Values from experiment

Cd0.97Ag0.03O (film, direct allowed Tauc fit, nominal Ag content, Tauc plot) by measurement -> optical gap 2.4 eV
Ti0.994Ta0.006O1.977N0.023 (I41/amd, film, anatase, sputtered, grown at 400 C) by measurement -> optical gap 3.1 eV
ZnIn2S4 (film, cubic, indirect, hydrothermal nanopyramid film, UV-vis absorption Tauc plot) by measurement -> optical gap 2.3 eV
BaTiO3 (film, polycrystalline sputtered, grain size 35 nm) by measurement -> optical gap 3.5 eV
AgBr (indirect exciton gap, 4.2 K) by measurement -> optical gap 2.7 eV
ZnO (bulk, approximate) by measurement -> optical gap 3.3 eV
Ga2O3 (β, optical transmission) by measurement -> optical gap 4.7 eV
Si0.007Ge0.993 (amorphous, film, hydrogenated (a-Ge:H with trace Si), Tauc gap, high microvoid density likely, Tauc plot) by measurement -> optical gap 1.2 eV
CuInTe2 (300 K) by measurement -> optical gap 1.1 eV
ZnO (film, hexagonal, direct, pulsed laser deposited, annealed at 373 K, Tauc plot) by measurement -> optical gap 3.2 eV
B (R-3m, beta-rhombohedral, from maximum slope, impure sample, photoconductivity edge, along [010]) by measurement -> optical gap 1.4 eV
Li0.5Fe2.5O4 (film, absorption edge, (111) epitaxial film on sapphire) by measurement -> optical gap 2.4 eV